Values from experiment

NaKMn(Si2O5)2 (at 589 nm, middle principal value) was studied experimentally, and its refractive index equals 1.6. Mg2SiO4 (forsterite) was studied experimentally, and its refractive index equals 1.7.